SiC (P63mc, 6H, hexagonal site, tentative identification, thermal activation energy, for silicon vacancy-nitrogen complex) | lab-measured | defect level below the conduction band 0.64 eV
GaAs (F-43m, zincblende, donor (0/+), muonium, for Mu) | lab-measured | defect level below the conduction band 0.17 eV
Si (A-centre, for oxygen-vacancy complex) | lab-measured | defect level below the conduction band 0.169 eV
Si (acceptor, atomic configuration uncertain, for Co) | lab-measured | defect level below the conduction band 0.53 eV
Si (substitutional, double acceptor (-/2-), DLTS activation energy, for Cu) | lab-measured | defect level below the conduction band 0.167 eV
LiNbO3 (thermal depth, near-stoichiometric crystal, electron self-trapped on Nb site, for small electron polaron (Nb4+)) | lab-measured | defect level below the conduction band 0.7 eV
GaAs (EL2 electron trap, As on Ga site, for As antisite) | lab-measured | defect level below the conduction band 0.82 eV
GaAs (EL2 deep level, As on Ga site, perhaps complexed with a vacancy, for As antisite (EL2)) | lab-measured | defect level below the conduction band 0.76 eV
Si (interstitial, for Cr) | lab-measured | defect level below the conduction band 0.24 eV
Si (electron trap in n-type Si, tentative assignment to gold, for Au) | lab-measured | defect level below the conduction band 0.54 eV
AgBr (donor E', thermal activation energy, chalcogenide ion presumed on halide site, for S) | lab-measured | defect level below the conduction band 0.085 eV
Si (double acceptor (--/-), activation enthalpy, n-type, for Ni) | lab-measured | defect level below the conduction band 0.07 eV
CdS (donor, Cd site, for In) | lab-measured | defect level below the conduction band 0.03 eV
Si (acceptor, -/0 transition, interstitial oxygen-vacancy complex, for O-vacancy pair) | lab-measured | defect level below the conduction band 0.17 eV
InP (acceptor, substitutional, for Fe) | lab-measured | defect level below the conduction band 0.65 eV
GaAs (donor, for Ge, 4 K) | lab-measured | defect level below the conduction band 0.0061 eV
Si (ion-implanted impurity, for Sn) | lab-measured | defect level below the conduction band 0.17 eV
SiC (P63mc, 6H, donor, V5+/V4+, for V) | lab-measured | defect level below the conduction band 1.47 eV
Ge (second acceptor, Au-- state, substitutional, for Au) | lab-measured | defect level below the conduction band 0.2 eV
Si (donor, interstitial, approximate, for B) | lab-measured | defect level below the conduction band 0.15 eV
GaAs (acceptor, Si on Ga site paired with interstitial O, approximate, for Si-O complex) | lab-measured | defect level below the conduction band 0.2 eV
SiC (P63mc, 4H, donor, thermal ionisation energy, one of several inequivalent sites, for N) | lab-measured | defect level below the conduction band 0.033 eV
Si (single acceptor, V2(0/-), n-type FZ, He irradiated, for divacancy) | lab-measured | defect level below the conduction band 0.421 eV
Si (acceptor, substitutional, for Pd) | lab-measured | defect level below the conduction band 0.21 eV